Reported measurements

## GaAs ((100) face, n-type, CE surface, with Au, 300 K)
Measured results
Schottky barrier for electrons: 0.97 eV

## ZnO ((000-1) face, low-defect crystal, oxygen plasma cleaned in vacuum, ideality factor 1.3, with Au)
Measured results
Schottky barrier for electrons: 1.1 eV

## GaAs (1e+16 carriers per cm³, approximate, after annealing at 200 C, Au-capped LaB6 film, with LaB6)
Measured results
Schottky barrier for electrons: 0.9 eV

## GaAs (vacuum cleaved, with Cu, 300 K)
Measured results
Schottky barrier for electrons: 0.87 eV

## GaAs ((110) face, n-type, clean surface, with Pt)
Measured results
Schottky barrier for electrons: 0.86 eV

## CeO2 (film, from 400-500 K data, MOS capacitor on p-Si, with Al)
Measured results
Schottky barrier for electrons: 0.62 eV

## Si ((100) face, n-type Si, polycrystalline metal, with Mo)
Measured results
Schottky barrier for electrons: 0.55 eV

## SiC (P63mc, (0001) face, 4H, n-type, Si face, with Ti, 395 K)
Measured results
Schottky barrier for electrons: 0.85 eV

## Si (5e+16 carriers per cm³, n-type, approximate value, with Al)
Measured results
Schottky barrier for electrons: 0.6 eV

## SiC (P63mc, (0001) face, 4H, annealed at 600 C, with W)
Measured results
Schottky barrier for electrons: 1.1 eV

## GaAs (contact annealed at 800 C for 10 min, interface reacted, with W)
Measured results
Schottky barrier for electrons: 0.73 eV

## Ge (n-type, ideality factor 1.65, with Pt, 183 K)
Measured results
Schottky barrier for electrons: 0.44 eV